By experiment, one obtains for Zr (α, for O, 563 to 923 K) a diffusion prefactor D0 of 0.0661 cm²/s.
By experiment, one obtains for Cu0.528Zn0.472 (polycrystal, β, disordered, for Co, 743 to 973 K) a diffusion prefactor D0 of 0.47 cm²/s.
By experiment, one obtains for Zr (polycrystal, for U, 1173 to 1338 K) a diffusion prefactor D0 of 0.00057 cm²/s.
Measurements on Ni0.93Sn0.07 (polycrystal, chemical interdiffusion, for Sn, 1223 to 1473 K) yield a diffusion prefactor D0 of 2.3 cm²/s.